Measurements on Si (donor, neutral, ground state, for Sb) yield a defect level below the conduction band of 42.51 meV. By experiment, one obtains for GaAs (donor, Ga site, for Si) a defect level below the conduction band of 5.5 meV. By experiment, one obtains for Ge (D- state, binding of second electron to neutral donor, for As, 1 K) a defect level below the conduction band of 1.55 meV. Measurements on SiC (6H, donor, cubic site, for N, 300 K) yield a defect level below the conduction band of 141 meV. Measurements on Al0.2Ga0.8As (film, deeper oxygen-related electron trap, acceptor-like, apparent emission activation energy, for O) yield a defect level below the conduction band of 550 meV. By experiment, one obtains for Si (shallow donor, substitutional, bulk silicon, for P) a defect level below the conduction band of 44 meV. By experiment, one obtains for GaAs (shallow donor, for S) a defect level below the conduction band of 6 meV. Measurements on ZnO (P63mc, wurtzite, donor, Zn site, liquid-helium temperature, for Al) yield a defect level below the conduction band of 51.6 meV. By experiment, one obtains for Al0.47Ga0.53As (electron-irradiation trap E3, corrected activation energy, tentative assignment, for Ga vacancy) a defect level below the conduction band of 850 meV. By experiment, one obtains for SiC (F-43m, 3C, donor, for N, 6 K) a defect level below the conduction band of 53.6 meV. By experiment, one obtains for Si (donor, bulk silicon at same doping level, about 1e17 cm-3, for Sb) a defect level below the conduction band of 26.4 meV. Measurements on Ge (donor, 1s(A1) ground state, for As) yield a defect level below the conduction band of 14.2 meV. By experiment, one obtains for Si (donor, for As) a defect level below the conduction band of 53.8 meV. By experiment, one obtains for Si (donor, second S-related level (S'), thermal ionisation energy, for S) a defect level below the conduction band of 102 meV. By experiment, one obtains for SnO2 (native donor, assigned to singly charged vacancy, for O vacancy) a defect level below the conduction band of 30 meV. Measurements on SiC (P63mc, 6H, donor, k1 site (C site), for N) yield a defect level below the conduction band of 137.6 meV. By experiment, one obtains for Si (donor, 1s(A1) ground state, for Sb) a defect level below the conduction band of 42.7 meV. Measurements on SiC (6H, donor, cubic k2 site, for N) yield a defect level below the conduction band of 142.4 meV. Measurements on Si (double donor, neutral centre (0/+), isolated, ground state 1s(A1), for Te) yield a defect level below the conduction band of 198.8 meV. Measurements on GaAs (donor, Ga site, for C) yield a defect level below the conduction band of 5.937 meV. By experiment, one obtains for GaP (donor, for Si) a defect level below the conduction band of 82.5 meV. Measurements on Si (donor, substitutional, 1s(A1) ground state, for P) yield a defect level below the conduction band of 45.5 meV. Measurements on Si (double donor, first ionisation (0/+), substitutional, for Te) yield a defect level below the conduction band of 200 meV. Measurements on Al0.14Ga0.86As (electron-irradiation trap E3, corrected activation energy, tentative assignment, for Ga vacancy) yield a defect level below the conduction band of 490 meV. Measurements on ZnSe (zincblende, donor, Se site, 1s ground state, for Cl) yield a defect level below the conduction band of 26.9 meV. Measurements on SiC (6H, donor, cubic site, for N) yield a defect level below the conduction band of 125 meV. By experiment, one obtains for GaP (deep donor, P site, for O, 1.6 K) a defect level below the conduction band of 893 meV. By experiment, one obtains for Si (donor, isolated neutral P, ionisation energy, for P) a defect level below the conduction band of 45 meV. Measurements on GaP (donor, P site, low temperature, for S) yield a defect level below the conduction band of 107 meV. Measurements on GaP (donor, Ga site, optical ionisation energy, for Si) yield a defect level below the conduction band of 88.4 meV. By experiment, one obtains for Si (donor, ionization energy, dilute limit, for P) a defect level below the conduction band of 44 meV. Measurements on Si (donor, Nd 4.3e13 cm-3, for P) yield a defect level below the conduction band of 45.42 meV.